Table 3. Forbidden gap of some solids
Material	$E_g$ (eV)
ZnCr2Se4	1.28
CrPS4 (C2)	2.0